{"formula": "Nb5Mo30Re20Ru35Rh10 (P63/mmc, hcp)", "source": "lab-measured", "superconducting temperature [K]": 6.7}
{"formula": "YBa2Cu3O7 (orthorhombic, thermally quenched samples, oxygen content 7.0)", "source": "lab-measured", "superconducting temperature [K]": 92}
{"formula": "HgBa2Ca2Cu3O8 (P4/mmm, approximate maximum value)", "source": "lab-measured", "superconducting temperature [K]": 133}
{"formula": "LuIr2 (Fd-3m, C15)", "source": "lab-measured", "superconducting temperature [K]": 2.9}
{"formula": "Y0.7Pr0.3Ba2Cu3O7", "source": "lab-measured", "superconducting temperature [K]": 60}
{"formula": "Ta (zero magnetic field)", "source": "lab-measured", "superconducting temperature [K]": 4.4}
{"formula": "Na2CsC60 (fcc)", "source": "lab-measured", "superconducting temperature [K]": 11}
{"formula": "Pb2Sr2Y0.6Ca0.4Cu3O8", "source": "lab-measured", "superconducting temperature [K]": 70}
{"formula": "HgBa2Ca3Cu4O10 (Hg-1234, onset, annealed in oxygen flow at 300 C, underdoped)", "source": "lab-measured", "superconducting temperature [K]": 119}
{"formula": "NbN (Fm-3m, film, δ, epitaxial films thicker than 30 nm on MgO layer, approximate)", "source": "lab-measured", "superconducting temperature [K]": 16}
{"formula": "Er2Ba4Cu7O14.9 (powder)", "source": "lab-measured", "superconducting temperature [K]": 89}
{"formula": "Nd1.84Ce0.16CuO4 (maximum Tc, oxygen content 4-y)", "source": "lab-measured", "superconducting temperature [K]": 25}
{"formula": "UBe12.91B0.09 (polycrystal)", "source": "lab-measured", "superconducting temperature [K]": 0.8}
{"formula": "Ti (high purity, Mn <5 ppm, Fe <2 ppm)", "source": "lab-measured", "superconducting temperature [K]": 0.42}
{"formula": "RhBi4 (γ)", "source": "lab-measured", "superconducting temperature [K]": 2.7}
{"formula": "MgB2 (film, CVD B precursor film annealed in Mg vapor)", "source": "lab-measured", "superconducting temperature [K]": 40}
{"formula": "Ni0.1Pd0.9Te2", "source": "lab-measured", "superconducting temperature [K]": 1.3}
{"formula": "B0.6C0.4SrBaCa2Cu3O9 (polycrystal)", "source": "lab-measured", "superconducting temperature [K]": 120}
{"formula": "U (orthorhombic)", "source": "lab-measured", "superconducting temperature [K]": 0.2}
{"formula": "HoMo6Se8 (Chevrel phase)", "source": "lab-measured", "superconducting temperature [K]": 5.5}
{"formula": "LaO0.5F0.5BiS2 (P4/nmm, onset, sample prepared by high-pressure route)", "source": "lab-measured", "superconducting temperature [K]": 11}
{"formula": "YBa2Cu3O6.6 (approximate value and oxygen content)", "source": "lab-measured", "superconducting temperature [K]": 60}
{"formula": "NbSe2 (film, bilayer, not bulk)", "source": "lab-measured", "superconducting temperature [K]": 5.8}
{"formula": "TlSrLaCuO5 (P4/mmm, polycrystal, 1021 type, approximate zero resistance, oxygen content 5+delta)", "source": "lab-measured", "superconducting temperature [K]": 30}
{"formula": "NbN0.869 (46.5 at.% N, nitrided wire)", "source": "lab-measured", "superconducting temperature [K]": 16}
{"formula": "Mo0.51Ru0.49 (50 mass% Ru)", "source": "lab-measured", "superconducting temperature [K]": 11}
{"formula": "La2Ba4Cu6O14 (onset, approximate)", "source": "lab-measured", "superconducting temperature [K]": 90}
{"formula": "Bi2Sr2CaCu2O8", "source": "lab-measured", "superconducting temperature [K]": 83}
{"formula": "Nb0.489Zr0.396Mo0.115 (Im-3m, polycrystal, bcc β solid solution, quenched)", "source": "lab-measured", "superconducting temperature [K]": 8.8}